Laboratory data

| formula | formation enthalpy [kJ/mol], experimental |
|---|---|
| NOClO4 (solid) | -174.9 |
| NaO2 (298 K) | -260.2 |
| ZrSi2 (Cmcm, C49, 298 K) | -151 |
| ThSi2 (hexagonal, 298 K) | -174.1 |